{"formula": "La1.8Ca0.2CuO4 (onset, nominal oxygen content)", "source": "measured", "superconducting temperature [K]": 22}
{"formula": "AlSr2Ca3Cu4O11 (Al-1234, synthesised under high pressure)", "source": "measured", "superconducting temperature [K]": 110}